Values from experiment

When Ta2O5 (Ta 4f7/2, surface covered by octadecyl phosphate monolayer (shifted +0.4 eV from bare oxide), aliphatic C 1s at 285.0 eV, for Ta) is measured, the core-level binding energy is 26.8 eV.
Researchers measured ZnTe (3p3/2, for Zn) and found that its core-level binding energy is 88.7 eV.